Values from experiment

When CuSO4(H2O)5 (P-1, chalcanthite) is measured, the density is 2.282 g/cm³.
Researchers measured MoC (P-6m2, WC type, theoretical, from lattice constants, 298 K) and found that its density is 8.774 g/cm³.